formula & method & refractive index \\
\hline
KHCO3 (at 656.3 nm, least principal value) & experiment & 1.379 \\
Na2Mn8(Si11AlO29)(OH)7(H2O)11 (at 589 nm, eggletonite, least principal value) & experiment & 1.566 \\